Laboratory data

As measured, CuInTe2 (I-42d, 1.1e+17 carriers per cm³, chalcopyrite, p-type, as-grown with slight In excess, Hall, 300 K) is found to have a hole mobility of 34.6 cm²/(V s).

As measured, Ba8.01Ga15.88Zn0.009Sn30.11 (I-43m, type-VIII clathrate, p-type, Ga flux, Hall, 300 K) is found to have a hole mobility of 1.78 cm²/(V s).

Si (low-doping limit or highest achieved, 300 K) was studied experimentally, and its hole mobility equals 480 cm²/(V s).

As measured, Cu2ZnSnS4 (5e+19 carriers per cm³) is found to have a hole mobility of 0.1 cm²/(V s).

As measured, YBa2Cu3O6.9 (1.1e+22 carriers per cm³, optimally doped, in the basal plane, Hall, 300 K) is found to have a hole mobility of 3.2 cm²/(V s).

As measured, PbTe (Fm-3m, halite, 298 K) is found to have a hole mobility of 600 cm²/(V s).

Bi2Te3 (polycrystal, 5.5e+19 carriers per cm³, p-type, 47.2 wt% Te, 293 K) was studied experimentally, and its hole mobility equals 60 cm²/(V s).

As measured, C (diamond, bulk, 300 K) is found to have a hole mobility of 1800 cm²/(V s).

As measured, Zn (from Hall constant and resistivity, Hall) is found to have a hole mobility of 18 cm²/(V s).

As measured, PbTe (300 K) is found to have a hole mobility of 840 cm²/(V s).

As measured, SnS (5e+18 carriers per cm³, p-type, approximate, along a, 300 K) is found to have a hole mobility of 90 cm²/(V s).

GaSb (bulk, undoped, 298 K) was studied experimentally, and its hole mobility equals 1000 cm²/(V s).

Ge (near-intrinsic impurity level, 300 K) was studied experimentally, and its hole mobility equals 1900 cm²/(V s).

Hg0.8Cd0.2Te (p-type, net acceptor density about 2e15 per cm3, 77 K) was studied experimentally, and its hole mobility equals 600 cm²/(V s).

As measured, C (Fd-3m, film, diamond, heavily B-doped, 1e21 B per cm3, metallic, 300 to 900 K) is found to have a hole mobility of 1 cm²/(V s).

As measured, ZnSb (orthorhombic) is found to have a hole mobility of 700 cm²/(V s).

As measured, Ge (lightly doped, 300 K) is found to have a hole mobility of 1900 cm²/(V s).

GaSb (highest experimental value, Hall, 77 K) was studied experimentally, and its hole mobility equals 6000 cm²/(V s).

GaN (P63mc, film, 1.3e+18 carriers per cm³, wurtzite, p-type, Mg-doped, compensated, PE-MOCVD film on c-plane Al2O3, Hall, 300 K) was studied experimentally, and its hole mobility equals 0.08 cm²/(V s).

As measured, Xe (solid, drift, 157 K) is found to have a hole mobility of 0.02 cm²/(V s).

Cu2FeSnS4 (film, p-type, annealed in N2, S- and Sn-deficient, Hall) was studied experimentally, and its hole mobility equals 1.7 cm²/(V s).

As measured, Te (291 K) is found to have a hole mobility of 1400 cm²/(V s).

CdTe (300 K) was studied experimentally, and its hole mobility equals 60 cm²/(V s).

C60 (drift, 298 K) was studied experimentally, and its hole mobility equals 1.7 cm²/(V s).

LaVO3 (polycrystal, 3e+19 carriers per cm³, 800 K) was studied experimentally, and its hole mobility equals 0.15 cm²/(V s).

Ge (Fd-3m, diamond, acceptor density about 1e17 cm-3, 300 K) was studied experimentally, and its hole mobility equals 1100 cm²/(V s).

As measured, C (diamond, approximate) is found to have a hole mobility of 1800 cm²/(V s).

Ge (at 3000 gauss, conductivity below 0.2 S/cm, Hall, 300 K) was studied experimentally, and its hole mobility equals 3400 cm²/(V s).

PbTe (cubic, 300 K) was studied experimentally, and its hole mobility equals 900 cm²/(V s).

Sn (α, 298 K) was studied experimentally, and its hole mobility equals 2400 cm²/(V s).

Ir3Si5 (film, 4e+17 carriers per cm³, p-type, polycrystalline film, Hall, 298 K) was studied experimentally, and its hole mobility equals 2.4 cm²/(V s).

LaCuOTe (P4/nmm, 1.3e+17 carriers per cm³, bulk, 298 K) was studied experimentally, and its hole mobility equals 80.6 cm²/(V s).